Laboratory data

According to lab measurements, LiB3O5 (d32) has a second-harmonic coefficient of 0.84 pm/V.
According to lab measurements, KNbO3 (at 1064 nm, d24, relative measurement) has a second-harmonic coefficient of 13 pm/V.
In the laboratory, LiGaO2 (at 1064 nm, d24, relative to quartz d11) shows a second-harmonic coefficient of 0.15 pm/V.
In the laboratory, GaSe (at 10600 nm, d22) shows a second-harmonic coefficient of 54 pm/V.